[experimental] LiNbO3: density = 4.647 g/cm³
[experimental] Na (initial density of shock-compression sample): density = 0.97 g/cm³
[experimental] MnO(OH) (manganite, given as specific gravity): density = 4.33 g/cm³
[experimental] SiC (ceramic, pressureless sintered): density = 3.09 g/cm³
[experimental] Pt0.678Rh0.322 (20 wt% Rh): density = 18.8 g/cm³
[experimental] MgSO4(H2O)7 (rhombic, 293 K): density = 1.677 g/cm³
[experimental] Gd (Im-3m, β, bcc, high-temperature phase, actual measurement temperature unclear): density = 7.785 g/cm³
[experimental] K (Im-3m, bcc, 293 K): density = 0.855 g/cm³
[experimental] TlCl3(H2O)4 (orthorhombic): density = 3 g/cm³
[experimental] PbFe12O19 (P63/mmc, M-type hexagonal, theoretical (X-ray) density): density = 5.708 g/cm³
[experimental] KAlSi2O6 (leucite, typical of natural crystals): density = 2.485 g/cm³
[experimental] Sr(Ca0.33Sb0.67)O3 (perovskite-type): density = 5.611 g/cm³
[experimental] Na2Sr2Al2PO4F9 (P21/c, bøggildite): density = 3.66 g/cm³
[experimental] Zn2SiO4 (willemite, specific gravity of natural mineral): density = 4.04 g/cm³
[experimental] Cu3SbS4 (disordered zincblende, high-temperature phase): density = 4.71 g/cm³
[experimental] SiO2 (amorphous, fused silica, printed as specific gravity): density = 2.2 g/cm³
[experimental] KCaAl3Si3O12(H2O)5 (willhendersonite): density = 2.18 g/cm³
[experimental] NaNO2: density = 2.16 g/cm³
[experimental] MnS (α): density = 3.99 g/cm³
[experimental] LiCaAlF6 (P-31c, colquiriite, calculated from X-ray cell): density = 2.95 g/cm³
[experimental] TaP (α): density = 11.04 g/cm³
[experimental] BaSO4 (barite, approximate specific gravity of mineral, 298 K): density = 4.5 g/cm³
[experimental] CaMgSiO4 (Pnma, olivine, 298 K): density = 3.046 g/cm³
[experimental] Al2O3 (R-3c, ceramic, α, Lucalox dense alumina): density = 3.98 g/cm³